Values from experiment

As measured, ThO2 (at 550 nm, thin-film databook value) is found to have a refractive index of 1.8. HBO2 (P21/c, at 589 nm, monoclinic, HBO2-II, greatest principal value) was studied experimentally, and its refractive index equals 1.588. As measured, Ca(PO3)2 (amorphous, at 589.3 nm, melt-quenched glass, nominal batch composition) is found to have a refractive index of 1.551. As measured, PbS is found to have a refractive index of 4.15. As measured, NaAlSi2O6 (at 589 nm, jadeite, middle principal value) is found to have a refractive index of 1.659. CsSm(SO4)2(H2O)4 (P21/c, at 665 nm, greatest principal value) was studied experimentally, and its refractive index equals 1.554. Si (at 600 nm) was studied experimentally, and its refractive index equals 4. K (Im-3m, at 134 nm, bcc) was studied experimentally, and its refractive index equals 0.924. As measured, Na4P2O6(H2O)10 (at 589 nm, least principal value) is found to have a refractive index of 1.4777. NH4ClO4 (at 589 nm, solid, middle principal value) was studied experimentally, and its refractive index equals 1.484. Sr(OH)2(H2O)8 (at 589 nm, tetragonal, in the basal plane) was studied experimentally, and its refractive index equals 1.499. Mg2B6O11(H2O)15 (P21/c, at 589 nm, inderite, greatest principal value) was studied experimentally, and its refractive index equals 1.505. As measured, C (Fd-3m, at 600 nm, diamond, Type IIa) is found to have a refractive index of 2.4159. CaCO3 (at 589 nm, pigment) was studied experimentally, and its refractive index equals 1.57. NaAl3(PO4)2(OH)4 (at 589 nm, brazilianite, least principal value) was studied experimentally, and its refractive index equals 1.598. RbH2AsO4 (at 750 nm, along c) was studied experimentally, and its refractive index equals 1.5184.